| formula | bulk modulus [GPa], lab-measured |
|---|---|
| Mg1.86Fe0.14SiO4 (Pnma, olivine, adiabatic, 298 K) | 129.4 |